formula & method & electron–phonon coupling constant \\
\hline
V3Ga0.5Sn0.5 (A15) & experiment & 0.6 \\
Nb3Sn (Pm-3n, A15) & experiment & 1.2 \\
(Mo0.6Ru0.4)84B16 (amorphous, derived from measured Tc and Debye temperature, McMillan) & experiment & 0.69 \\
Ir (empirical value) & experiment & 0.37 \\
Au (film, from electron relaxation time, Debye phonon spectrum assumed, 298 K) & experiment & 0.13 \\
TaC (Fm-3m, NaCl type, derived from measured Tc and Debye temperature, McMillan) & experiment & 0.7 \\
Nb3Sn & experiment & 1.7 \\
Re (P63/mmc, hcp) & experiment & 0.37 \\
Zn (empirical value) & experiment & 0.43 \\
Hf0.5Zr0.5V2 (Laves phase) & experiment & 1 \\
V3Sn (A-15, McMillan) & experiment & 0.52 \\
Sn (McMillan) & experiment & 0.6 \\